Task: give the experimental result for SiB4 (R-3m, polycrystal, boron-carbide type, 293 to 1273 K).
Answer: linear thermal expansion coefficient 6 10⁻⁶/K

Q: What linear thermal expansion coefficient has been measured for Hg (solid, along c, 83 to 113 K)?
A: 42.6 10⁻⁶/K.